Reported measurements

As measured, Fe (Debye fit to specific heat over the temperature range, calorimetric, 32 to 95 K) is found to have a Debye temperature of 453 K.
Mn2SiO4 (elastic, 700 K) was studied experimentally, and its Debye temperature equals 515 K.
As measured, Pb (from heat capacity near T = half theta, calorimetric) is found to have a Debye temperature of 85 K.
As measured, MoC0.69 (Fm-3m, α-MoC1-x, B1 (NaCl), calorimetric) is found to have a Debye temperature of 610 K.
As measured, Li (fit where Cv is about half the Dulong-Petit value, calorimetric) is found to have a Debye temperature of 400 K.
As measured, Zr (from low-temperature specific heat, high-purity sample, calorimetric) is found to have a Debye temperature of 291 K.
Ti0.2Ta0.8S2 (powder, from T^3 term, counting one atom per formula unit, calorimetric) was studied experimentally, and its Debye temperature equals 165 K.
As measured, NaCl (calorimetric) is found to have a Debye temperature of 281 K.